## ThNi5 (polycrystal, Haucke compound, calorimetric)
Lab-measured results
Debye temperature: 365.5 K

## Sn24P19.3I8 (Pm-3n, type-I clathrate, one Debye plus two Einstein modes fit, calorimetric)
Lab-measured results
Debye temperature: 265 K

## Na (fit to heat capacity over a wide temperature range, pre-1926 data, calorimetric)
Lab-measured results
Debye temperature: 172 K

## Sr8Ga16Si4Ge26 (type-I clathrate, calorimetric)
Lab-measured results
Debye temperature: 300 K

## Al72Pd19.5Mn8.5 (icosahedral quasicrystal, elastic)
Lab-measured results
Debye temperature: 504 K

## Au (Debye fit to heat capacity at T near Debye temperature, calorimetric)
Lab-measured results
Debye temperature: 180 K

## FeSb2 (Pnnm, marcasite, from Mössbauer centre shift, Fe site)
Lab-measured results
Debye temperature: 380 K

## Al (elastic, 0 K)
Lab-measured results
Debye temperature: 428 K

## Eu3Fe5O12 (Ia-3d, garnet, elastic)
Lab-measured results
Debye temperature: 499 K

## Fe (approximate high-temperature limit, calorimetric)
Lab-measured results
Debye temperature: 467 K

## Ca (α, fcc, 298 K)
Lab-measured results
Debye temperature: 230 K

## NaCl (from measured elastic constants, elastic)
Lab-measured results
Debye temperature: 320 K